Experiments find that KCr(SO4)2(H2O)12 (chrome alum, 83 K) has a thermal conductivity of 1.1 W/(m K).

Experiments find that Al2O3 (293 K) has a thermal conductivity of 40 W/(m K).